Values from experiment

[lab-measured] Ga (orthorhombic): elastic constant C55 = 42 GPa
[lab-measured] Mg2SiO4 (β): elastic constant C55 = 118 GPa
[lab-measured] Al4SiO8 (mullite, 298 K): elastic constant C55 = 74.94 GPa
[lab-measured] Ru (hexagonal, 298 K): elastic constant C55 = 180.6 GPa